Experimental results

Experiments find that NiCl2(H2O)6 (water H2O(2), H bonded to Cl, for O-H) has a bond length of 1.07 Å.

Experiments find that CoP (Pnma, MnP type, within P zigzag chains, for P-P) has a bond length of 2.701 Å.

Experiment gives BaHCr2PO10(H2O) (Cr(1), O bridging to P, for Cr-O) a bond length of 1.826 Å.

Experiments find that Ni(UO2)2(VO4)2(H2O)4 (Pnma, for V-O) has a bond length of 1.64 Å.

Experiment gives BaIrO2.96 (C2/m, 9R, Ir3-O1, shortest of several Ir-O distances, for Ir-O) a bond length of 1.91 Å.

Experiment gives FeBr2 (CdX2 type (layered), for Fe-Br) a bond length of 2.636 Å.

Experiment gives Mn4Si7 (P-4c2, for Mn-Mn) a bond length of 2.97 Å.

Experiment gives Dy2O3 (Mn2O3 type, for Dy-O) a bond length of 2.28 Å.

Experiment gives In2O3 (Ia-3, cubic bixbyite, longest of three unequal distances, In site with face-diagonal opposite corners unoccupied, for In-O) a bond length of 2.23 Å.

Experiment gives PtIn2 (Fm-3m, fluorite, for Pt-In) a bond length of 2.76 Å.

Experiments find that BiOI (P4/nmm, PbFCl type, for Bi-O) has a bond length of 2.33 Å.

Experiment gives Ca3CrN3 (Cmcm, shortest Cr-N, for Cr-N) a bond length of 1.766 Å.

Experiment gives Ba0.8Sr0.2TiO3 (for Ti-O) a bond length of 1.985 Å.

Experiments find that Si0.6C0.4 (amorphous, film, PECVD film from SiH4/CH4/H2, Gaussian fit of first RDF peak, for Si-Si) has a bond length of 2.35 Å.

Experiment gives La0.5Ca0.5MnO3 (Mn4+ octahedra, approximate, low-temperature charge-ordered state, for Mn-O) a bond length of 1.92 Å.

Experiment gives K2Sr(Pt(CN)4)2(H2O)2 (intra-chain Pt-Pt stacking distance, for Pt-Pt) a bond length of 3.21 Å.